{"formula": "FeCO3 (R-3c, at 589 nm, chalybite (siderite), greatest principal value)", "source": "lab-measured", "refractive index": 1.87}
{"formula": "NaDyF4 (P-6, hexagonal, along c)", "source": "lab-measured", "refractive index": 1.51}
{"formula": "ZnS (polycrystal, near infrared transmission peak)", "source": "lab-measured", "refractive index": 2.2}
{"formula": "SnI4 (at 535 nm)", "source": "lab-measured", "refractive index": 2.161}
{"formula": "CaFe3Si2O8(OH) (at 589 nm, ilvaite, mineral)", "source": "lab-measured", "refractive index": 1.9}
{"formula": "Mg7(SiO4)3F2 (Pnma, at 589 nm, humite, synthetic F end member, middle principal value)", "source": "lab-measured", "refractive index": 1.606}
{"formula": "Ca3Si3O9 (at 589 nm, wollastonite-1T, least principal value)", "source": "lab-measured", "refractive index": 1.619}
{"formula": "Fe2(SO4)3(H2O)6 (at 589 nm, lausenite, middle principal value)", "source": "lab-measured", "refractive index": 1.635}